According to lab measurements, TiBr4 (I) has a melting point of 311.7 K.